Values from experiment

Experiment gives Er6Mn23H21 (average effective field at 166Er, for Er, 4.2 K) a hyperfine field of 6423 kOe.